{"formula": "Ca3(PO4)2 (R-3c, at 589 nm, trigonal, along c)", "source": "experimental", "refractive index": 1.626}
{"formula": "SiO2 (Cc, at 589 nm, tridymite, average over directions)", "source": "experimental", "refractive index": 1.47}
{"formula": "(NH4)9(WO3)5F9 (at 589 nm, least principal value)", "source": "experimental", "refractive index": 1.643}
{"formula": "KCl (at 500 nm)", "source": "experimental", "refractive index": 1.496}
{"formula": "Ca3Fe2Si3O12 (at 589 nm, demantoid garnet (andradite))", "source": "experimental", "refractive index": 1.88}
{"formula": "Dy2O3 (film, at 290 nm)", "source": "experimental", "refractive index": 2}
{"formula": "Ca6Si3O11(OH)2 (P-1, at 589 nm, dellaite, sample with 2V below 30 deg, middle principal value)", "source": "experimental", "refractive index": 1.661}
{"formula": "LaF3 (at 404.65 nm, hexagonal, in the basal plane)", "source": "experimental", "refractive index": 1.618}
{"formula": "InP (at photon energy equal to the band gap)", "source": "experimental", "refractive index": 3.45}
{"formula": "Co (at 476.8 nm, in the basal plane)", "source": "experimental", "refractive index": 1.86}
{"formula": "Al2O3 (film, within transparency range)", "source": "experimental", "refractive index": 1.69}
{"formula": "Al2SiO4F2 (topaz, single value for birefringent gem)", "source": "experimental", "refractive index": 1.62}
{"formula": "YAlO3 (laser crystal, along a)", "source": "experimental", "refractive index": 1.93}
{"formula": "KLiMn2Si4O12 (C2/m, at 589 nm, norrishite 1M, middle principal value)", "source": "experimental", "refractive index": 1.687}
{"formula": "CaCO3 (powder, filler pigment)", "source": "experimental", "refractive index": 1.63}
{"formula": "Cu2Pb5(SO4)3(CO3)(OH)6 (Pmn21, at 589 nm, caledonite, middle principal value)", "source": "experimental", "refractive index": 1.866}